Researchers measured MoS2 (293 K) and found that its heat capacity is 15 cal/(mol K). When Er2(SO4)3 (mean over 273-373 K, 273 to 373 K) is measured, the heat capacity is 65 cal/(mol K).